Measured properties

By experiment, one obtains for NaAlSi2O6 (jadeite, 293 K) a density of 3.315 g/cm³.